Experimental results

Ca (Im-3m, bcc, for C, 773 to 1073 K) | experimental | activation energy of diffusion 97.5 kJ/mol
SiO2 (amorphous, vitreous silica, molecular diffusion, D = D0 T exp(-Q/RT), for N2) | experimental | activation energy of diffusion 110 kJ/mol
MgO (polycrystal, volume diffusion, intrinsic region, 100 ppm Ca-doped, sintered at 1250 C, for O, 1515 to 1613 K) | experimental | activation energy of diffusion 779 kJ/mol
Ni (polycrystal, for C, 873 to 1673 K) | experimental | activation energy of diffusion 137.3 kJ/mol
Al (polycrystal, for Na, 719 to 863 K) | experimental | activation energy of diffusion 97.1 kJ/mol
V (polycrystal, for Ti, 1623 to 2076 K) | experimental | activation energy of diffusion 363.9 kJ/mol
Be (for Fe, 973 to 1349 K) | experimental | activation energy of diffusion 216 kJ/mol
Zr0.67Nb0.31Co0.02 (polycrystal, for Co, 1125 to 1645 K) | experimental | activation energy of diffusion 194 kJ/mol
Na (for Na) | experimental | activation energy of diffusion 44 kJ/mol
Th (polycrystal, β, for Zr, 1773 to 1873 K) | experimental | activation energy of diffusion 384 kJ/mol
Ge (for N, 900 to 1200 K) | experimental | activation energy of diffusion 249 kJ/mol
Mg (for Sb, in the basal plane, 781 to 896 K) | experimental | activation energy of diffusion 138.2 kJ/mol
V (combined data from several sources, for C, 333 to 2098 K) | experimental | activation energy of diffusion 116.36 kJ/mol
FeAl (Pm-3m, B2, near-stoichiometric composition, for Fe) | experimental | activation energy of diffusion 262 kJ/mol
V (for C, 333 to 2098 K) | experimental | activation energy of diffusion 116 kJ/mol
Al0.9852Zn0.0148 (polycrystal, for Zn, 673 to 837 K) | experimental | activation energy of diffusion 116.9 kJ/mol
Fe (Im-3m, α, bcc, for Fe, 1081 to 1157 K) | experimental | activation energy of diffusion 240 kJ/mol
Fe0.946Cr0.054 (for Fe, 953 to 1093 K) | experimental | activation energy of diffusion 250 kJ/mol
Cu0.79Sb0.21 (polycrystal, β, for Cu, 793 to 903 K) | experimental | activation energy of diffusion 43.8 kJ/mol
Ag (for V, 1012 to 1218 K) | experimental | activation energy of diffusion 209 kJ/mol
Al0.0795Fe0.9205 (polycrystal, for Fe) | experimental | activation energy of diffusion 251.2 kJ/mol
La2NiO4 (A-site grain bulk diffusion, approximate, oxygen-excess, for Nd) | experimental | activation energy of diffusion 275 kJ/mol
Ta (Im-3m, bcc, for Ta) | experimental | activation energy of diffusion 424 kJ/mol
Ti (alpha, for N, 723 to 973 K) | experimental | activation energy of diffusion 224 kJ/mol
Ni (for Nd, 973 to 1373 K) | experimental | activation energy of diffusion 250 kJ/mol
Co (for Zn, 1081 to 1396 K) | experimental | activation energy of diffusion 267 kJ/mol
U (α, orthorhombic, for U, 853 to 923 K) | experimental | activation energy of diffusion 167.5 kJ/mol
Al0.9785Zn0.0215 (polycrystal, for Zn, 613 to 893 K) | experimental | activation energy of diffusion 117.6 kJ/mol
In (for Ag, 298 to 413 K) | experimental | activation energy of diffusion 53.6 kJ/mol
Fe (Im-3m, bcc, fully ordered ferromagnetic state, for Fe) | experimental | activation energy of diffusion 289.7 kJ/mol
Co0.433Ni0.567 (polycrystal, contains 0.1-0.2 Mg, for Ni) | experimental | activation energy of diffusion 267.1 kJ/mol
Ni0.698Co0.302 (60Co tracer, for Co, 853 to 1253 K) | experimental | activation energy of diffusion 258.7 kJ/mol